Measured properties

Researchers measured Ca (polycrystal, 100 K) and found that its resistivity is 0.91 μΩ cm.
Researchers measured Ti (ideal part, residual resistivity subtracted, 77 K) and found that its resistivity is 5.09 μΩ cm.
Researchers measured Cu0.879Au0.121 (293 K) and found that its resistivity is 7.25 μΩ cm.
Researchers measured Na (298 K) and found that its resistivity is 4.76 μΩ cm.
When Cr2B (293 K) is measured, the resistivity is 52 μΩ cm.
Researchers measured C (graphite, along c) and found that its resistivity is 10000 μΩ cm.
Researchers measured Fe0.0524Ni0.9476 (273 K) and found that its resistivity is 9.66 μΩ cm.
When Nb0.2Ti0.8 (polycrystal, annealed 1000 C, water quenched, 300 K) is measured, the resistivity is 110 μΩ cm.
Researchers measured Be (P63/mmc, hcp, electrical conductivity, 300 K) and found that its resistivity is 3.25 μΩ cm.
Researchers measured In (face-centred tetragonal, 273 K) and found that its resistivity is 8.2 μΩ cm.
When Pu0.973Ga0.027 (δ, 773 K) is measured, the resistivity is 108 μΩ cm.
When Cr (bulk metal) is measured, the resistivity is 12.7 μΩ cm.
When Cu3P (273 K) is measured, the resistivity is 140 μΩ cm.
When Hf is measured, the resistivity is 32.3 μΩ cm.
When Lu (along a, 298 K) is measured, the resistivity is 76.6 μΩ cm.
When Cs (electrical conductivity, 273 K) is measured, the resistivity is 18.9 μΩ cm.
Researchers measured Au0.899Pt0.101 and found that its resistivity is 12 μΩ cm.
When BaFe2As2 (approximate, at the SDW transition temperature) is measured, the resistivity is 250 μΩ cm.
When Cu (conductivity, annealed standard, 298 K) is measured, the resistivity is 1.724 μΩ cm.
Researchers measured TiB2 (approximate, 298 K) and found that its resistivity is 6 μΩ cm.
Researchers measured Fe3O4 (Fd-3m, spinel, electrical conductivity, approximate, above Verwey transition, 298 K) and found that its resistivity is 4000 μΩ cm.
When Bi2Sr2CaCu2O8 (Tc about 87 K, in the basal plane, 300 K) is measured, the resistivity is 180 μΩ cm.
When Au0.558Pd0.442 (70 wt% Au, 273 K) is measured, the resistivity is 18.23 μΩ cm.
When HfSi2 (rhombic, 298 K) is measured, the resistivity is 60 μΩ cm.